## Ti50Zr30Nb10Ta10 (polycrystal, bcc, nanogranular, cold worked and annealed; varies with treatment)
Experimental results
Young's modulus: 53 GPa